## CaSnO3 (ceramic, perovskite)
Experimental results
static permittivity: 14

## Pb0.96Ba0.04Zr0.56Ti0.44O3 (ceramic, rhombohedral perovskite, poled, free (constant stress), along poling axis, with 0.4 wt% CeO2 and 0.2 wt% MnO2 added)
Experimental results
static permittivity: 750

## C (Fd-3m, diamond, natural diamond)
Experimental results
static permittivity: 5.68

## LiNbO3 (polycrystal)
Experimental results
static permittivity: 25

## Cu3Nb2O8 (ceramic, microwave frequency)
Experimental results
static permittivity: 11.2

## KH2AsO4 (in the basal plane)
Experimental results
static permittivity: 52

## LiNbO3 (clamped, along 36° rotated Y-cut normal)
Experimental results
static permittivity: 39

## MnNb2O6 (5-500 kHz, along a, 298 K)
Experimental results
static permittivity: 17.4

## TiO2 (P42/mnm, ceramic, rutile, microwave frequency, spark plasma sintered, re-oxidized)
Experimental results
static permittivity: 112.6

## BaLa2Ti4O12 (ceramic, at 1 MHz)
Experimental results
static permittivity: 110

## Pr0.16Gd0.84TiNbO6 (ceramic, microwave frequency)
Experimental results
static permittivity: 31.1

## Li2B4O7 (constant stress, along a)
Experimental results
static permittivity: 9.33